{"formula": "LiC6 (stage-1 graphite intercalation compound, ordered phase, for Li)", "source": "experimental", "activation energy of diffusion [eV]": 1}
{"formula": "Cr2O3 (lattice diffusion, vacancy region at high oxygen activity, constant a(O2), for Cr, 1373 to 1573 K)", "source": "experimental", "activation energy of diffusion [eV]": 6}
{"formula": "Cu0.69Zn0.31 (α, for Zn)", "source": "experimental", "activation energy of diffusion [eV]": 1.7649}
{"formula": "Ge (apparent diffusivity, dissociative mechanism, for Ag)", "source": "experimental", "activation energy of diffusion [eV]": 1}